Measured properties

Measurements on K2FeF5 (Pna21, for Fe) yield a hyperfine field of 410 kOe.

Measurements on Cr0.2Co0.3Zn0.5Fe2O4 (Fd-3m, spinel, octahedral B site, for Fe, 298 K) yield a hyperfine field of 417.15 kOe.

By experiment, one obtains for Y2FeSbO7 (Fd-3m, pyrochlore, for Fe) a hyperfine field of 400 kOe.

Measurements on Fe (bulk value, for Fe, 298 K) yield a hyperfine field of 330 kOe.